Reported measurements

By experiment, one obtains for W (0 K) a cohesive energy of 200 kcal/mol.
By experiment, one obtains for C (graphite, heat of sublimation) a cohesive energy of 171.8 kcal/mol.
By experiment, one obtains for Gd (enthalpy of atomisation at 298 K, 298.15 K) a cohesive energy of 95 kcal/mol.
Measurements on Be (enthalpy of atomization at 298.15 K, 298 K) yield a cohesive energy of 78.25 kcal/mol.
By experiment, one obtains for TaB2 (derived from formation enthalpy at 298 K) a cohesive energy of 502.9 kcal/mol.
By experiment, one obtains for Ni (heat of sublimation at melting point) a cohesive energy of 99.8 kcal/mol.
Measurements on Nb (sublimation enthalpy at 298 K, 298 K) yield a cohesive energy of 175.6 kcal/mol.
Measurements on Zn (heat of atomization at 25 C, 298 K) yield a cohesive energy of 31.2 kcal/mol.
Measurements on Na (sublimation enthalpy to monatomic gas at 298 K, 298 K) yield a cohesive energy of 25.9 kcal/mol.
By experiment, one obtains for KI (Fm-3m, rock-salt) a cohesive energy of 125.1 kcal/mol.
Measurements on Mo (298 K) yield a cohesive energy of 157.5 kcal/mol.
By experiment, one obtains for U (heat of sublimation to free atoms, 298 K) a cohesive energy of 117 kcal/mol.
By experiment, one obtains for NaH (298 K) a cohesive energy of 91.8 kcal/mol.
By experiment, one obtains for BaCl2 (Pnma, PbCl2 type) a cohesive energy of 305.5 kcal/mol.
By experiment, one obtains for KI a cohesive energy of 125.1 kcal/mol.
Measurements on Ti (298 K) yield a cohesive energy of 112.5 kcal/mol.